Reported measurements

Q: What thermal conductivity has been measured for AgCl (300 K)?
A: 1.2 W/(m K).

Task: give the experimental result for Ga2O3 (β, along [100]).
Answer: thermal conductivity 14 W/(m K)